Reported measurements

SnO2 (P42/mnm, rutile, direct, E perpendicular to c, alpha squared extrapolation, optical absorption, in the basal plane, 298 K) by measurement -> optical gap 3.5 eV
TiO2 (film, spray-pyrolysed film of mixed structure, undoped) by measurement -> optical gap 3.6 eV
TiO2 (film, polycrystalline, rutile and anatase both reported, optical absorption edge) by measurement -> optical gap 3.4 eV
Cu2O (film, direct, thickest film of thickness series (S6), Tauc plot) by measurement -> optical gap 2.0 eV